## PrFe4As12 (Im-3, skutterudite)
Measured results
unit cell: a = 8.31 Å

## NaAlSi0.375Ge0.625 (P4/nmm, anti-PbFCl type)
Measured results
unit cell: a = 4.138 Å, c = 7.404 Å

## LiTiO2 (Fd-3m)
Measured results
unit cell: a = 8.376 Å

## YbPdSb (F-43m, MgAgAs type)
Measured results
unit cell: a = 6.462 Å

## Fe2.18Ti0.42O4 (titanomaghemite, primitive cubic spinel, natural, cation-deficient)
Measured results
unit cell: a = 8.341 Å

## Cu2HgGeS4 (low-temperature tetragonal)
Measured results
unit cell: a = 5.487 Å

## IrP2 (arsenopyrite, 298 K)
Measured results
unit cell: c = 5.85 Å

## Zn6S5Cl2 (orthorhombic)
Measured results
unit cell: a = 18.291 Å, b = 9.187 Å, c = 9.272 Å

## Co (P63/mmc, powder, hcp, fitted with hcp model)
Measured results
unit cell: a = 2.495 Å

## ErCo3H4.2
Measured results
unit cell: a = 5.217 Å, c = 26.3 Å

## Li4GeO4 (monoclinic, alternative monoclinic cell to orthorhombic Bmmb, Z = 2)
Measured results
unit cell: a = 5.35 Å, b = 6.05 Å, c = 5.35 Å

## KFeF4 (orthorhombic, 298 K)
Measured results
unit cell: a = 7.596 Å

## LaTl (Pm-3m, CsCl type)
Measured results
unit cell: a = 3.91 Å

## HoBa2Cu3O6.71 (orthorhombic 123)
Measured results
unit cell: a = 3.822 Å, b = 3.888 Å, c = 11.67 Å

## KAl4(AsO4)3(OH)4(H2O)6.5 (alumopharmacosiderite)
Measured results
unit cell: a = 7.745 Å

## CaAl2O4 (powder, monoclinic)
Measured results
unit cell: a = 8.681 Å, b = 8.093 Å, c = 15.195 Å